Values from experiment

| composition | refractive index, measured |
|---|---|
| PbCrO4 (at 589 nm, crocoite, middle principal value) | 2.421 |
| InAs (F-43m, at 413.3 nm, zincblende) | 3.197 |